Experimental results

By experiment, one obtains for Cr an elastic constant C44 of 100 GPa.